Values from experiment

[measured] Mg2SiO4 (β (β-spinel)): shear modulus = 114 GPa
[measured] Cu2O (Cu2O type, Hill average from single-crystal elastic constants, 293 K): shear modulus = 10.3 GPa
[measured] Ni (Fm-3m, fcc, 300 K): shear modulus = 78.9 GPa
[measured] Pd (293 K): shear modulus = 48.05 GPa
[measured] CaO (Fm-3m, rocksalt): shear modulus = 81 GPa
[measured] Al67Ti25Fe8 (Pm-3m, L1_2): shear modulus = 78 GPa
[measured] Mg1.7Fe0.22H0.16SiO4 (Fd-3m, ringwoodite, isotropic average from single-crystal elastic constants, 298 K): shear modulus = 103 GPa
[measured] Ca5(PO4)3F (fluorapatite): shear modulus = 46.6 GPa
[measured] Ag (fcc, maximum over crystal directions): shear modulus = 43.7 GPa
[measured] W (polycrystal, bcc): shear modulus = 160 GPa
[measured] RbCl (Fm-3m, rock salt, Hill average from single-crystal stiffnesses, 300 K): shear modulus = 7.73 GPa
[measured] Zn (polycrystal, hcp): shear modulus = 39.4 GPa
[measured] Pt0.552Rh0.448 (30 wt% Rh, 673 K): shear modulus = 94 GPa
[measured] Fe (resolved on {110}<1-11>, 1/(4 S1313) from elastic compliances, along [1-11], 298 K): shear modulus = 60 GPa
[measured] KBr (Hill average of single-crystal elastic constants, 298 K): shear modulus = 7.9 GPa
[measured] Al (along [111]): shear modulus = 24.5 GPa